{"formula": "Al4Cu9 (body-centred cubic)", "source": "measured", "Young's modulus [GPa]": 150}
{"formula": "GaAs", "source": "measured", "Young's modulus [GPa]": 124}
{"formula": "Ti0.61Nb0.39 (polycrystal, annealed 800 °C and water quenched)", "source": "measured", "Young's modulus [GPa]": 78}
{"formula": "Be (298 K)", "source": "measured", "Young's modulus [GPa]": 288}
{"formula": "In (A6)", "source": "measured", "Young's modulus [GPa]": 10.6}
{"formula": "Si (film, undoped LPCVD polysilicon, deposited at 630 C, 0.2 um thick)", "source": "measured", "Young's modulus [GPa]": 160}
{"formula": "Ni (Fm-3m, fcc, 293 K)", "source": "measured", "Young's modulus [GPa]": 225}
{"formula": "SiC (673 K)", "source": "measured", "Young's modulus [GPa]": 381.48}
{"formula": "Al2O3 (R-3c, α)", "source": "measured", "Young's modulus [GPa]": 410}
{"formula": "SiO2 (amorphous, fused silica, 298 K)", "source": "measured", "Young's modulus [GPa]": 66.9}
{"formula": "Pd (along [111])", "source": "measured", "Young's modulus [GPa]": 186}
{"formula": "Ag (Fm-3m, fcc)", "source": "measured", "Young's modulus [GPa]": 82}
{"formula": "NiAl (Pm-3m, B2)", "source": "measured", "Young's modulus [GPa]": 235}
{"formula": "B4C (ceramic, commercial ceramic, density 2.51 g/cm3)", "source": "measured", "Young's modulus [GPa]": 440}
{"formula": "BeO (ceramic, sintered)", "source": "measured", "Young's modulus [GPa]": 310}
{"formula": "Cu (micron-sized cantilever cut inside a single grain, along [11 5 -1])", "source": "measured", "Young's modulus [GPa]": 79}